Task: give the experimental result for Al2O3 (liquid metal, with Au, 1370 K).
Answer: work of adhesion 0.27 J/m²

Task: give the experimental result for BN (hexagonal, liquid metal, with Ge, 1373 K).
Answer: work of adhesion 0.165 J/m²

Task: give the experimental result for Al2O3 (polycrystal, sintered at 1400 C in Ar, with Ni).
Answer: work of adhesion 0.518 J/m²

Task: give the experimental result for C (graphite, liquid metal, with Sb, 1273 K).
Answer: work of adhesion 0.08 J/m²

Task: give the experimental result for TiO1.14 (liquid metal, from contact angle, with Cu, 1423 K).
Answer: work of adhesion 1.46 J/m²

Task: give the experimental result for Fe3C (solid metal, with Fe).
Answer: work of adhesion 1.928 J/m²

Q: What work of adhesion has been measured for NbB2 (liquid metal, in argon, with Co)?
A: 3.46 J/m².

Task: give the experimental result for ZrB2 (liquid metal, argon, with Ni).
Answer: work of adhesion 2.02 J/m²

Q: What work of adhesion has been measured for ZrB2 (liquid metal, in argon, with Co)?
A: 2.1 J/m².

Q: What work of adhesion has been measured for Al2O3 (solid metal, in H2, with Ag, 973 K)?
A: 0.435 J/m².

Task: give the experimental result for BN (hexagonal, liquid metal, with Co, 1773 K).
Answer: work of adhesion 3.1 J/m²

Task: give the experimental result for UO2 (liquid metal, with Ni).
Answer: work of adhesion 1.49 J/m²